Reported measurements

As measured, Na (from analytical expression for expansivity data, 298.2 K) is found to have a volume thermal expansion coefficient of 207 10⁻⁶/K.
H2O (ice, 253 to 272 K) was studied experimentally, and its volume thermal expansion coefficient equals 150 10⁻⁶/K.
As measured, Al (fcc) is found to have a volume thermal expansion coefficient of 68 10⁻⁶/K.
As measured, Yb2W3O12 (Pbcn, orthorhombic, 323 to 973 K) is found to have a volume thermal expansion coefficient of -13 10⁻⁶/K.
As measured, PbS (Fm-3m, galena, 287 to 321 K) is found to have a volume thermal expansion coefficient of 68 10⁻⁶/K.
SiO2 (P42/mnm, stishovite, from linear fit to measured data, 273 K) was studied experimentally, and its volume thermal expansion coefficient equals 19 10⁻⁶/K.
As measured, CrOCl (Pmmn, FeOCl type, 78 to 300 K) is found to have a volume thermal expansion coefficient of 23 10⁻⁶/K.
As measured, NaCl (Fm-3m, rock salt, 323 to 333 K) is found to have a volume thermal expansion coefficient of 121 10⁻⁶/K.